Reported measurements

According to lab measurements, AgInSnS4 (polycrystal, cubic) has a unit cell of a = 10.76 Å.
According to lab measurements, Zn72Mg9Gd19 ((Zn,Mg)4RE type, hexagonal) has a unit cell of a = 14.3 Å, c = 14.1 Å.